{"formula": "KReO4 (at 589 nm, in the basal plane)", "source": "measured", "refractive index": 1.643}
{"formula": "Sb2O3 (powder, filler pigment)", "source": "measured", "refractive index": 2.15}
{"formula": "CdSe (at 4000 nm, along c, 298 K)", "source": "measured", "refractive index": 2.4685}
{"formula": "Al2Si2O5(OH)4 (at 589 nm, kaolinite, mean of the principal indices)", "source": "measured", "refractive index": 1.56}
{"formula": "KReO4 (I41/a, at 589 nm, along c)", "source": "measured", "refractive index": 1.675}
{"formula": "Se (amorphous, at 1152 nm, 294 K)", "source": "measured", "refractive index": 2.4969}
{"formula": "Ce4(SiO4)3 (at 589 nm)", "source": "measured", "refractive index": 1.85}
{"formula": "K2MnF5 (at 620 nm, middle principal value)", "source": "measured", "refractive index": 1.435}
{"formula": "Na0.8Ca0.2Al1.2Si2.8O8 (at 589 nm, plagioclase (oligoclase), natural, An20, least principal value)", "source": "measured", "refractive index": 1.5388}
{"formula": "Ca8B10Si6O35(H2O)6 (at 589 nm, bakerite, mean index of compact mass)", "source": "measured", "refractive index": 1.64}
{"formula": "H2O (ice, along c)", "source": "measured", "refractive index": 1.312}
{"formula": "As2S3 (amorphous)", "source": "measured", "refractive index": 2.41}
{"formula": "KB5O8(H2O)4 (at 765 nm, along b, 298 K)", "source": "measured", "refractive index": 1.4292}
{"formula": "SiO2 (amorphous, film, at 546.1 nm, thermal oxide grown at high temperature)", "source": "measured", "refractive index": 1.462}
{"formula": "CdS (at 3390 nm, hexagonal 6mm, along c)", "source": "measured", "refractive index": 2.292}
{"formula": "Rb2Ni(SO4)2(H2O)6 (at 589 nm, greatest principal value)", "source": "measured", "refractive index": 1.5058}
{"formula": "ZrF4 (at 589 nm, ZrF4 type, greatest principal value)", "source": "measured", "refractive index": 1.6}
{"formula": "SiO2 (at 589 nm, low tridymite, greatest principal value)", "source": "measured", "refractive index": 1.473}
{"formula": "Cu2Mg2(CO3)(OH)6(H2O)2 (C2/c, at 589 nm, callaghanite, middle principal value)", "source": "measured", "refractive index": 1.653}
{"formula": "LiNbO3 (at 1300 nm)", "source": "measured", "refractive index": 2.15}
{"formula": "SiO2 (amorphous, at 589 nm, lechatelierite, natural vitreous silica)", "source": "measured", "refractive index": 1.458}
{"formula": "RbF (Fm-3m, at 589 nm, NaCl type, 291 K)", "source": "measured", "refractive index": 1.398}
{"formula": "Li(N2H5)BeF4 (at 468 nm, along a, 298 K)", "source": "measured", "refractive index": 1.4061}
{"formula": "Ba0.835Mg0.67Al10.33O17 (β''-alumina, along c)", "source": "measured", "refractive index": 1.682}
{"formula": "Ca(VO)Si4O10(H2O)4 (Pnma, at 589 nm, cavansite, sample from Oregon, middle principal value)", "source": "measured", "refractive index": 1.544}
{"formula": "SiO2 (amorphous, film, deposited film, N2O flow 200 sccm)", "source": "measured", "refractive index": 1.44}
{"formula": "Ge (film, at 2000 nm)", "source": "measured", "refractive index": 4.4}
{"formula": "BiF3 (at 589 nm)", "source": "measured", "refractive index": 1.74}
{"formula": "(NH4)2Mg2(SO4)3 (at 589 nm, only one index listed)", "source": "measured", "refractive index": 1.55}
{"formula": "Al2SiO5 (at 589 nm, andalusite, middle principal value)", "source": "measured", "refractive index": 1.638}
{"formula": "CaSiO3 (at 589 nm, β, wollastonite, greatest principal value)", "source": "measured", "refractive index": 1.631}
{"formula": "ZnMnFe2Fe(OH)2(H2O)7(PO4)3(H2O)2 (at 589 nm, schoonerite, middle principal value)", "source": "measured", "refractive index": 1.652}